Values from experiment

Experiment gives Pb3Tl5 a heat of fusion of 44 kJ/mol. Experiments find that Ag2S has a heat of fusion of 7.8 kJ/mol. Experiment gives CoF2 a heat of fusion of 58 kJ/mol. Experiment gives Na2WO4 a heat of fusion of 22 kJ/mol. Experiments find that NbCl5 has a heat of fusion of 34 kJ/mol. Experiments find that SbCl3 has a heat of fusion of 13 kJ/mol. Experiment gives Zn (P63/mmc, hcp) a heat of fusion of 6.7 kJ/mol. Experiment gives K (Im-3m, bcc) a heat of fusion of 2.3 kJ/mol. Experiment gives Ca2MgSi2O7 (åkermanite) a heat of fusion of 124 kJ/mol. Experiments find that VO2 has a heat of fusion of 57 kJ/mol. Experiment gives HBr (cubic) a heat of fusion of 2.4 kJ/mol. Experiment gives PbSO4 (monoclinic) a heat of fusion of 40 kJ/mol. Experiment gives TlCl a heat of fusion of 16 kJ/mol. Experiment gives KMgCl3 a heat of fusion of 43 kJ/mol. Experiments find that H2O (ice I) has a heat of fusion of 6 kJ/mol. Experiments find that I2 has a heat of fusion of 15 kJ/mol.